Experimental results

In the laboratory, BeO (P63mc, bromellite) shows a highest zone-centre phonon of 1100 cm⁻¹.
In the laboratory, Zr0.913Y0.087O1.957 (t' (tetragonal), highest Raman-active mode) shows a highest zone-centre phonon of 644 cm⁻¹.
In the laboratory, Te (P3121, trigonal selenium type, E LO) shows a highest zone-centre phonon of 145 cm⁻¹.
According to lab measurements, AgI (β, LO, A1 and E1, 80 K) has a highest zone-centre phonon of 124 cm⁻¹.